Laboratory data

Measurements on Mg1.7Fe0.22SiH0.16O4 (Fd-3m, hydrous ringwoodite, aggregate average from single-crystal stiffnesses, 298 K) yield a Poisson's ratio of 0.26.

Measurements on Ti2SC yield a Poisson's ratio of 0.21.

By experiment, one obtains for InAs (along [001]) a Poisson's ratio of 0.35.

Measurements on Au (polycrystal) yield a Poisson's ratio of 0.42.

By experiment, one obtains for SiO2 (amorphous, bulk fused silica) a Poisson's ratio of 0.17.

By experiment, one obtains for CsCl (polycrystal, cubic, 293 K) a Poisson's ratio of 0.27.

Measurements on Si3N4 (ceramic, hot-pressed at 1700 C, mostly β with some α, glassy grain boundary phase) yield a Poisson's ratio of 0.28.

Measurements on Rb (bcc) yield a Poisson's ratio of 0.3.

By experiment, one obtains for Ta (Im-3m, body-centered cubic) a Poisson's ratio of 0.35.

By experiment, one obtains for Fe0.92O (Fm-3m, rock salt, Hill average of single-crystal constants, 298 K) a Poisson's ratio of 0.38.

Measurements on TiO2 (ceramic, typical, dense ceramic) yield a Poisson's ratio of 0.25.

By experiment, one obtains for CsNiCl3 (from measured elastic constants, load and transverse strain both in basal plane, in the basal plane) a Poisson's ratio of 0.35.

By experiment, one obtains for Pt (polycrystal, commercial purity, 298 K) a Poisson's ratio of 0.39.

By experiment, one obtains for InP (F-43m, zincblende) a Poisson's ratio of 0.36.

Measurements on Ni (Fm-3m, fcc) yield a Poisson's ratio of 0.31.

Measurements on ZnO (P63mc, wurtzite, Voigt average from measured single-crystal stiffnesses) yield a Poisson's ratio of 0.35.

Measurements on Co2SiO4 (isotropic, derived from measured elastic moduli, 700 K) yield a Poisson's ratio of 0.32.

By experiment, one obtains for ZrC a Poisson's ratio of 0.2.

By experiment, one obtains for Be (polycrystal, commercial-purity grade I-70A) a Poisson's ratio of 0.08.

By experiment, one obtains for B4C (298 K) a Poisson's ratio of 0.19.

Measurements on BN (F-43m, cubic, isotropic aggregate average from single-crystal elastic constants, 298 K) yield a Poisson's ratio of 0.12.

Measurements on SiC (ceramic, α, ceramic of density 3.14 g/cm3) yield a Poisson's ratio of 0.14.

Measurements on Pr (polycrystal, 298 K) yield a Poisson's ratio of 0.28.

By experiment, one obtains for ZnF2 (P42/mnm, rutile, Hill average of single-crystal constants, 298 K) a Poisson's ratio of 0.34.